Experimental results

formula	reflectance (experimental) [%]
SnO2 (P42/mnm, at 700 nm, cassiterite, minimum)	11
Ni (at 413 nm)	49.5